GaN by measurement -> piezoelectric coefficient e33 1 C/m²
BaTiO3 (tetragonal, 296 K) by measurement -> piezoelectric coefficient e33 6.7 C/m²
CdSe (hexagonal, class 6mm) by measurement -> piezoelectric coefficient e33 0.35 C/m²
CdS (hexagonal) by measurement -> piezoelectric coefficient e33 0.44 C/m²
(Pb0.94Sr0.06)(Ti0.47Zr0.53)O3 (ceramic, poled) by measurement -> piezoelectric coefficient e33 15.1 C/m²
K0.8Na0.2NbO3 (orthorhombic, [001]c-poled multidomain) by measurement -> piezoelectric coefficient e33 12.3 C/m²
ZnO (P63mc, wurtzite) by measurement -> piezoelectric coefficient e33 1.1 C/m²
Li2B4O7 (298 K) by measurement -> piezoelectric coefficient e33 0.91 C/m²
AlN (hexagonal) by measurement -> piezoelectric coefficient e33 1.55 C/m²
K0.8Na0.2NbO3 (orthorhombic, poled along [001]C, multidomain, 298 K) by measurement -> piezoelectric coefficient e33 12.3 C/m²
Pb0.988(Ti0.48Zr0.52)0.976Nb0.024O3 (ceramic, poled) by measurement -> piezoelectric coefficient e33 15.8 C/m²